[measured] SiO2 (amorphous, commercial fused silica, 99.5% SiO2): density = 2.2 g/cm³
[measured] HgS (cinnabar (alpha)): density = 8.1 g/cm³